Laboratory data

Nd2O3 (hexagonal, for Nd) | experimental | effective paramagnetic moment 3.66 μB
Mn2O3 (for Mn) | experimental | effective paramagnetic moment 5.21 μB
ZrZn2 (Fd-3m, C15, for Zr) | experimental | effective paramagnetic moment 1.9 μB
K3Fe(CN)6 (for Fe) | experimental | effective paramagnetic moment 2.3 μB
PrNi2Sn2 (for Pr) | experimental | effective paramagnetic moment 3.59 μB
DyCo4B4 (for Dy) | experimental | effective paramagnetic moment 11.1 μB
MoOCl3 (monoclinic, approximate value, for Mo, 298 K) | experimental | effective paramagnetic moment 1.65 μB
VI3 (for V, 295 K) | experimental | effective paramagnetic moment 2.92 μB
PuRh3 (Pm-3m, polycrystal, AuCu3 type, Curie-Weiss fit with temperature-independent term, for Pu) | experimental | effective paramagnetic moment 1 μB
SrCo2P2 (I4/mmm, ThCr2Si2 type, Curie-Weiss fit above about 200 K, for Co) | experimental | effective paramagnetic moment 1.72 μB
VOCl (Pmmn, FeOCl type, for V, 300 K) | experimental | effective paramagnetic moment 2.06 μB
Ce (γ, approximate, from data above 298 K, for Ce) | experimental | effective paramagnetic moment 2.45 μB
NdCo2Ge2 (I4/mmm, for Nd) | experimental | effective paramagnetic moment 4.09 μB
Ce0.4Pr0.6Al2 (average over both rare earths) | experimental | effective paramagnetic moment 3.16 μB
Sr2(MnO4)OH (hydroxyapatite type, for Mn, 298 K) | experimental | effective paramagnetic moment 2.84 μB
ErSi2 (for Er) | experimental | effective paramagnetic moment 9.3 μB
V2.3Fe0.7Si (Pm-3n, β-W type, approximate; Curie-Weiss fit after subtracting V3Si susceptibility, for Fe) | experimental | effective paramagnetic moment 1.2 μB
K4V(CN)6 (for V, 300 K) | experimental | effective paramagnetic moment 3.78 μB
ReF5Cl (from Curie-Weiss fit, for Re) | experimental | effective paramagnetic moment 1.11 μB
PrB6 (cubic, for Pr) | experimental | effective paramagnetic moment 3.37 μB
Er2O2SO4 (powder, Curie-Weiss fit below 40 K, for Er) | experimental | effective paramagnetic moment 7.5 μB
PrH2.57 (polycrystal, for Pr) | experimental | effective paramagnetic moment 3.72 μB
NdN (Fm-3m, NaCl type, for Nd) | experimental | effective paramagnetic moment 3.7 μB
CeOs2Si2 (for Ce) | experimental | effective paramagnetic moment 0.98 μB